formula, source, Seebeck coefficient [μV/K]
Al (298 K), experimental, -1.8
"La (older Pb reference scale, 100 K)", experimental, 0.3